Measured properties

LaAlO3 (at 10 GHz, 77 K) was studied experimentally, and its static permittivity equals 23.
As measured, BaTiO3 (tetragonal, free (constant stress), single-domain, along c, 298 K) is found to have a static permittivity of 168.
As measured, ZnO (low-frequency, in the basal plane) is found to have a static permittivity of 8.5.
As measured, BaTiO3 (tetragonal, unclamped (constant stress), along c, 298 K) is found to have a static permittivity of 135.
ZnO (along c) was studied experimentally, and its static permittivity equals 8.
Al2O3 (sapphire, approximate, in the basal plane) was studied experimentally, and its static permittivity equals 9.4.
SrLaAlO4 (tetragonal, approximate) was studied experimentally, and its static permittivity equals 17.
NH4H2PO4 (constant stress, along a) was studied experimentally, and its static permittivity equals 56.
Ba3ZnTa2O9 (ceramic, perovskite, microwave, 7 GHz) was studied experimentally, and its static permittivity equals 29.
Ta2O5 (film, β, LPCVD film with preferred orientation on Pt or Ru, annealed at 750 C, highest value) was studied experimentally, and its static permittivity equals 60.
MgSO4(H2O)7 (orthorhombic, static; brachy axis, along a) was studied experimentally, and its static permittivity equals 5.3.
PbZr0.45Ti0.55O3 (film, perovskite, sputtered, along polarisation direction) was studied experimentally, and its static permittivity equals 400.
Ba10Mg0.25Ta7.9O30 (ceramic, at microwave frequency) was studied experimentally, and its static permittivity equals 28.
As measured, La0.4Ba0.6Ti0.6Y0.4O3 (ceramic, at microwave frequency) is found to have a static permittivity of 57.
As measured, ZrTiO4 (ceramic, at 7 GHz) is found to have a static permittivity of 42.
SiO2 (amorphous, fused silica, at 1 MHz, 473 K) was studied experimentally, and its static permittivity equals 3.9.